Experimental results

formula, source, plasma energy [eV]
"KC8 (effective value, stage-1 graphite intercalation compound, E perpendicular to c, in the basal plane)", experimental, 4.6
KC8 (in the basal plane), experimental, 4.65